By experiment, one obtains for Na2S (in vacuum) a melting point of 1172 °C. Measurements on Bi2O3 (Fm-3m, δ, defect fluorite type) yield a melting point of 824 °C. By experiment, one obtains for Fe2O3 (hematite) a melting point of 1560 °C. Measurements on Na2SO4 yield a melting point of 887 °C. By experiment, one obtains for N2O4 (solid, triple point) a melting point of -11.2 °C. By experiment, one obtains for Ag (Fm-3m, fcc, ITS-90) a melting point of 961.78 °C. By experiment, one obtains for Na2CO3(H2O)10 (monoclinic) a melting point of 32 °C. Measurements on Pd3B2 (hexagonal, approximate) yield a melting point of 1020 °C. Measurements on Gd3Ga5O12 (Ia-3d, garnet) yield a melting point of 1730 °C. Measurements on K3NdCl6 (β) yield a melting point of 682 °C. Measurements on GeO2 yield a melting point of 1114 °C. By experiment, one obtains for CaTl3 a melting point of 524 °C. By experiment, one obtains for MnF2 (tetragonal) a melting point of 900 °C. By experiment, one obtains for Sc2O3 (cubic) a melting point of 2485 °C. By experiment, one obtains for Si (cubic) a melting point of 1420 °C. Measurements on PbF2 (Fm-3m, CaF2 type) yield a melting point of 822 °C.